GaN (P63mc, film, 5e+17 carriers per cm³, wurtzite, Mg-doped p-type, strained layer on sapphire, along a, 298 K) | measured | unit cell a = 3.19 Å